Measured properties

Researchers measured CeO2 (Fm-3m, fluorite) and found that its Poisson's ratio is 0.3.